Q: What Pockels coefficient has been measured for CuCl (r41, unclamped, 298 K)?
A: 3.6 pm/V.